Experimental results

composition & method & saturation magnetisation [T] \\
\hline
Fe (purified, 0.05% impurities) & experiment & 2.15 \\
Fe7S8 (monoclinic pyrrhotite, approximate; reported values vary) & experiment & 0.101 \\
SrFe12O19 (ceramic, M-type hexaferrite, approximate, crystallites aligned along c, along c) & experiment & 0.45 \\
Co (99% Co, annealed) & experiment & 1.8 \\
Fe2O3 (maghemite (gamma)) & experiment & 0.478 \\
Sm0.6Er0.4FeO3 (orthoferrite, weak net moment) & experiment & 0.0083 \\
Co (99.8% purity, saturation flux density, 300 K) & experiment & 1.79 \\
Co67Ni3Fe4Mo2B12Si12 (amorphous) & experiment & 0.77 \\
Y2Fe14B (tetragonal, 4.2 K) & experiment & 1.59 \\
SmFe11Ti (I4/mmm, ThMn12 type, 298 K) & experiment & 1.21 \\
Fe (saturation flux density, commercially pure iron) & experiment & 2.15 \\
Y3Fe5O12 (298 K) & experiment & 0.176 \\
Co (extrapolated to 0 K, 0 K) & experiment & 1.84 \\
Fe0.737Si0.166Al0.097 (Sendust, 9.6 wt% Si, 5.4 wt% Al) & experiment & 1.05 \\
Fe (99.9 wt% Fe, saturation induction) & experiment & 2.16 \\
Mn0.51Zn0.49Fe2O4 & experiment & 0.25 \\